As measured, Ge is found to have a static permittivity of 16.5.

BaTiO3 (ceramic, ceramic of density 5500 kg/m3, 293 K) was studied experimentally, and its static permittivity equals 1600.

Ta2O5 (film) was studied experimentally, and its static permittivity equals 20.3.

K0.622Na0.378NbO3 (top-seeded solution growth) was studied experimentally, and its static permittivity equals 70.

LaYbO3 (ceramic, at 7 GHz) was studied experimentally, and its static permittivity equals 26.

As measured, BaO (at 60 Hz to 60 MHz, 248 to 333 K) is found to have a static permittivity of 34.

As measured, BaSO4 (barite, radio frequency, nine natural samples, along c) is found to have a static permittivity of 7.88.

As measured, PbZr0.52Ti0.48O3 (amorphous, film, at 100 kHz, 0.5 wt% Nb2O5 added, 0.3 um sol-gel film, 298 K) is found to have a static permittivity of 49.

LiH (7Li isotope, 298 K) was studied experimentally, and its static permittivity equals 12.9.

Pb3MgNb2O9 (cubic, small-signal, approximate, 298 K) was studied experimentally, and its static permittivity equals 10000.

C (Fd-3m, diamond, zero-frequency) was studied experimentally, and its static permittivity equals 5.5.

As measured, Ag2S (300 K) is found to have a static permittivity of 10.

As measured, ZnTe (clamped, high frequency) is found to have a static permittivity of 10.1.

Zn(NH4)2(SO4)2(H2O)6 (along c) was studied experimentally, and its static permittivity equals 5.35.

As measured, PbNb2O6 (ceramic, poled, along poling axis, along c) is found to have a static permittivity of 225.

As measured, BeO (ceramic, α, at 1 kHz, 99.5% pure, density 2.90 g/cm3, 298 K) is found to have a static permittivity of 6.7.

As measured, PbZr0.3Ti0.7O3 (film) is found to have a static permittivity of 380.

As measured, Bi1.5ZnTa1.5O7 (ceramic, cubic pyrochlore, at microwave frequency) is found to have a static permittivity of 64.

Si3N4 (298 K) was studied experimentally, and its static permittivity equals 7.2.

NH4H2PO4 (at 1 MHz, along c, 298 K) was studied experimentally, and its static permittivity equals 14.3.

BiFeO3 (ceramic, at 5 kHz, sintered in N2:O2 9:1, loss 0.055) was studied experimentally, and its static permittivity equals 205.

(Sm0.5Li0.5TiO3)0.5(Sm0.5Na0.5TiO3)0.5 (ceramic, perovskite, at microwave frequency) was studied experimentally, and its static permittivity equals 90.

As measured, SiO2 (amorphous, fused silica glass, at 1 kHz) is found to have a static permittivity of 3.8.

BaTiO3 (tetragonal, unclamped (stress-free), derived from measured constants, along c, 296 K) was studied experimentally, and its static permittivity equals 129.